Reported measurements

According to lab measurements, Y3Al5O12 (Ia-3d) has a thermal conductivity of 0.13 W/(cm K). In the laboratory, La2O2S (P-3m1, hexagonal) shows a thermal conductivity of 0.05 W/(cm K). According to lab measurements, Zn (technically pure, 298 K) has a thermal conductivity of 1.12 W/(cm K). According to lab measurements, Na0.804WO3 (third run, along [100], 771 K) has a thermal conductivity of 0.257 W/(cm K). In the laboratory, C (Fd-3m, film, diamond, CVD film, sample SQ-T, round robin mean, 31% scatter) shows a thermal conductivity of 12 W/(cm K). According to lab measurements, Te (lattice part, 298 K) has a thermal conductivity of 0.03 W/(cm K). In the laboratory, Ga0.1In0.9Sb (polycrystal, 300 K) shows a thermal conductivity of 0.075 W/(cm K). In the laboratory, TiC shows a thermal conductivity of 0.17 W/(cm K).